{"formula": "Fe3Si (Im-3m, W type)", "source": "experimental", "unit cell": "a = 2.84 Å"}
{"formula": "Np (P4212, β)", "source": "experimental", "unit cell": "a = 4.9 Å, c = 3.39 Å"}
{"formula": "Li2NH (Fm-3m, antifluorite)", "source": "experimental", "unit cell": "a = 5.05 Å"}
{"formula": "Rh2CoSb (tetragonally distorted L2_1, c/a=1.24, 298 K)", "source": "experimental", "unit cell": "a = 5.71 Å"}
{"formula": "Cs6C60 (Im-3, powder, bcc, 300 K)", "source": "experimental", "unit cell": "a = 11.79 Å"}
{"formula": "CaMoO3 (orthorhombic perovskite)", "source": "experimental", "unit cell": "a = 5.45 Å, b = 5.58 Å, c = 7.77 Å"}
{"formula": "Rb2Mo6S6 (P63/m)", "source": "experimental", "unit cell": "a = 8.96 Å"}
{"formula": "Pb2Bi2Se5 (film, hP9)", "source": "experimental", "unit cell": "a = 4.22 Å"}
{"formula": "K2AgBi(NO2)6 (J2_1 or related structure)", "source": "experimental", "unit cell": "a = 10.95 Å"}
{"formula": "Sn3As2 (rhombohedral, hexagonal cell)", "source": "experimental", "unit cell": "a = 4.09 Å"}
{"formula": "Sr1.85La0.15FeMoO6 (I4/m, polycrystal, tetragonal double perovskite)", "source": "experimental", "unit cell": "a = 5.57 Å"}
{"formula": "CoGaMnO4 (spinel)", "source": "experimental", "unit cell": "a = 8.33 Å"}
{"formula": "Pu (I4/mmm, δ', face-centred tetragonal, face-centred tetragonal cell, 738 K)", "source": "experimental", "unit cell": "a = 4.7 Å, c = 4.49 Å"}
{"formula": "Tl2Ba2Ca3Cu4O12 (tetragonal, unspecified oxygen excess)", "source": "experimental", "unit cell": "a = 3.85 Å, c = 41.98 Å"}
{"formula": "CuCr2O4 (tetragonally distorted spinel, pseudo-cubic spinel cell, 298 K)", "source": "experimental", "unit cell": "a = 8.53 Å, c = 7.79 Å"}
{"formula": "Tl2Ba2CaCu2O8 (I4/mmm, tetragonal Tl-2212, 298 K)", "source": "experimental", "unit cell": "a = 3.85 Å, c = 29.32 Å"}
{"formula": "Hf (Im-3m, β, bcc, above 1995 C)", "source": "experimental", "unit cell": "a = 3.61 Å"}
{"formula": "Fe2SiS4 (olivine)", "source": "experimental", "unit cell": "a = 12.4 Å, b = 7.2 Å, c = 5.81 Å"}
{"formula": "Ca3SiO5 (monoclinic M_II)", "source": "experimental", "unit cell": "a = 12.23 Å, b = 7.03 Å, c = 24.96 Å"}
{"formula": "LiSb0.5Cr1.5O4 (Fd-3m, spinel)", "source": "experimental", "unit cell": "a = 8.37 Å"}
{"formula": "Os2Sc (P63/mmc, C14)", "source": "experimental", "unit cell": "a = 5.18 Å, c = 8.48 Å"}
{"formula": "Cu0.6Ge0.3Cr1.4Se3 (tetragonal, 70 mol% Cr2Se3)", "source": "experimental", "unit cell": "c = 9.16 Å"}
{"formula": "Ba(Sc0.67U0.33)O3 ((NH4)3FeF6 type)", "source": "experimental", "unit cell": "a = 8.49 Å"}
{"formula": "K2PbNi(NO2)6 (J2_1 or related cubic structure)", "source": "experimental", "unit cell": "a = 10.57 Å"}
{"formula": "CaNi5H4.5 (P6/mmm, CaCu5 type)", "source": "experimental", "unit cell": "a = 5.3 Å, c = 4.01 Å"}
{"formula": "Al2O3 (κ, hexagonal, larger of two reported cells)", "source": "experimental", "unit cell": "c = 17.86 Å"}
{"formula": "RuSr2GdCu2O8 (ceramic)", "source": "experimental", "unit cell": "a = 3.84 Å"}
{"formula": "Mn2.7Ga (I4/mmm, powder, Al3Ti type, 300 K)", "source": "experimental", "unit cell": "a = 3.91 Å, c = 7.12 Å"}
{"formula": "Ni0.590P0.023Sn0.388 (P63/mmc, Ni3Sn2 HT, InNi2 type, composition from microprobe)", "source": "experimental", "unit cell": "a = 4.06 Å, c = 5.15 Å"}
{"formula": "CoSe (P63/mmc, B8)", "source": "experimental", "unit cell": "a = 3.61 Å, c = 5.28 Å"}
{"formula": "YBa2Cu3O6.91 (film, c-oriented on MgO, oxygen content inferred from c)", "source": "experimental", "unit cell": "c = 11.7 Å"}
{"formula": "Co2HfGa (298 K)", "source": "experimental", "unit cell": "a = 6.03 Å"}